Laboratory data

Researchers measured PbO (P4/nmm, litharge, tetragonal, B10 type, 298 K) and found that its heat capacity is 45.81 J/(mol K).
When Te (A8) is measured, the heat capacity is 25.56 J/(mol K).
When Er (273 K) is measured, the heat capacity is 27.8 J/(mol K).
Researchers measured PbO2 (298 K) and found that its heat capacity is 62.3 J/(mol K).
Researchers measured CsI (298 K) and found that its heat capacity is 51.87 J/(mol K).
Researchers measured Ca2MgSi2O7 (akermanite, presumably 298 K) and found that its heat capacity is 212.1 J/(mol K).
Researchers measured TiO2 (P42/mnm, rutile, 298.15 K) and found that its heat capacity is 55.08 J/(mol K).
Researchers measured Cu2GeSe3 (300 K) and found that its heat capacity is 148 J/(mol K).
Researchers measured MgO (Kodak Irtran 5) and found that its heat capacity is 35.4 J/(mol K).
Researchers measured WC (298 K) and found that its heat capacity is 36.1 J/(mol K).
Researchers measured HgSe (300 K) and found that its heat capacity is 50.4 J/(mol K).
Researchers measured NaAlSi3O8 (albite, 298 K) and found that its heat capacity is 205.1 J/(mol K).
When Si3N4 (298 K) is measured, the heat capacity is 99.82 J/(mol K).
When Ag (typical value, moderate temperatures) is measured, the heat capacity is 27 J/(mol K).
When NiS2 (298 K) is measured, the heat capacity is 70.6 J/(mol K).
When SiO2 (silica filler) is measured, the heat capacity is 48 J/(mol K).